ZrSiO4 (at 589 nm, zircon, in the basal plane) | lab-measured | refractive index 1.9
PbSO4PbO (monoclinic, greatest principal value) | lab-measured | refractive index 2
PbSeO4 (Pnma, at 589 nm, kerstenite, greatest principal value) | lab-measured | refractive index 2
Ca2Mg5Si8O22(OH)2 (at 589 nm, tremolite, middle principal value) | lab-measured | refractive index 1.6
PbCl2 (film, at 550 nm) | lab-measured | refractive index 2.3
TiO2 (at 633 nm, along [010]) | lab-measured | refractive index 2.6
Al2SiO4F2 (at 589 nm, topaz, natural colorless, light blue or light green stones, least principal value) | lab-measured | refractive index 1.6
Fe3(PO4)2(H2O)8 (C2/m, at 589 nm, vivianite, middle principal value) | lab-measured | refractive index 1.6
K6Nd4(SO4)9(H2O)8 (at 589 nm, greatest principal value) | lab-measured | refractive index 1.6
CuFe2(AsO4)2(OH)2(H2O)4 (P21/c, at 589 nm, arthurite, least principal value) | lab-measured | refractive index 1.7
K5Nd(MoO4)4 (R-3m, palmierite, along c) | lab-measured | refractive index 1.8
ErPO4 (at 589 nm, along c) | lab-measured | refractive index 1.9
YF3 (film, at 700 nm, polycrystalline film, average index) | lab-measured | refractive index 1.6
Ca6Al2(SO4)3(OH)12(H2O)26 (at 589 nm, ettringite, natural mineral, in the basal plane) | lab-measured | refractive index 1.5
PbF2 (Pnma, at 589 nm, PbCl2 type, greatest principal value) | lab-measured | refractive index 1.9
Cs2Fe(SO4)2(H2O)6 (at 656 nm, least principal value) | lab-measured | refractive index 1.5